What is the energy gap of CePt3Si? It has none, as it is a metal.

CeSb is metallic, so its energy gap is 0 eV.